Laboratory data

BeCl2 (298 K) | measured | formation enthalpy -511.7 kJ/mol
Re2O3 (precipitated, 298 K) | measured | formation enthalpy -500 kJ/mol